Reported measurements

According to lab measurements, LiScSi2O6 (at 589 nm, spodumene type, least principal value) has a refractive index of 1.7.

According to lab measurements, Na2S2O6(H2O)2 (at 589 nm, greatest principal value) has a refractive index of 1.5.